Values from experiment

In the laboratory, KZnCl3(H2O)2 (monoclinic) shows a unit cell of a = 12.03 Å, b = 10.09 Å, c = 6.26 Å. According to lab measurements, LaAg0.79Au0.21Sb2 (powder) has a unit cell of a = 4.4 Å, c = 10.76 Å.